Experimental results

Researchers measured InP (F-43m, zincblende) and found that its melting point is 1327 K. Researchers measured Li2O (Fm-3m, fluorite, approximate) and found that its melting point is 1705 K. Researchers measured MgO (periclase) and found that its melting point is 3173 K. When AlN (hexagonal, under 100 atm N2 to suppress decomposition) is measured, the melting point is 3073 K. Researchers measured InAs (F-43m, zincblende) and found that its melting point is 1210 K. Researchers measured BaSi2O5 and found that its melting point is 1690 K. When NbO2 is measured, the melting point is 2175 K. Researchers measured Zn2P2O7 (congruent) and found that its melting point is 1290 K. When Al (fcc) is measured, the melting point is 932 K. When TaN (hexagonal, unreliable, nitrogen loss on heating) is measured, the melting point is 3366 K. When MgO is measured, the melting point is 3061 K. Researchers measured TlClO4 (cubic) and found that its melting point is 778 K.